Reported measurements

## ZrO2 (monoclinic)
Experimental results
density: 5.64 g/cm³

## Pr2(SO4)3(H2O)8 (C2/c, monoclinic)
Experimental results
density: 2.827 g/cm³

## VSi2 (P6222, C40)
Experimental results
density: 4.62 g/cm³

## Tb2O2S
Experimental results
density: 7.56 g/cm³

## Ti2AlC0.5N0.5 (polycrystal, hexagonal, experimental density)
Experimental results
density: 4.2 g/cm³

## MgSb2O6 (bystromite)
Experimental results
density: 5.7 g/cm³

## Nb2O5
Experimental results
density: 4.55 g/cm³

## Na3O(NO2) (Pm-3m, anti-perovskite type)
Experimental results
density: 2.2 g/cm³

## Cd4SiSe6 (α, monoclinic, experimental density)
Experimental results
density: 5.52 g/cm³

## SiO2 (amorphous, fused silica, neutron irradiated, total 5.84e19 n/cm2)
Experimental results
density: 2.26 g/cm³

## Ca3V2Si3O12 (Ia-3d, garnet, 298 K)
Experimental results
density: 3.765 g/cm³

## Na3Li3Co2F12 (Ia-3d, powder, garnet, experimental density, not X-ray)
Experimental results
density: 3.19 g/cm³

## LiNi0.5Co0.5O2
Experimental results
density: 4.9 g/cm³

## Sn (approximate average value, 277 K)
Experimental results
density: 7.3 g/cm³

## Fe3(PO4)2(H2O)8 (vivianite)
Experimental results
density: 2.69 g/cm³

## Te2I (Pnma, X-ray density)
Experimental results
density: 5.88 g/cm³